- GdC82 (endohedral fullerene Gd@C82, fit over 5-200 K at 5 T): Curie-Weiss temperature (experimental) -0.65 K
- PrOs2Si2: Curie-Weiss temperature (experimental) 53 K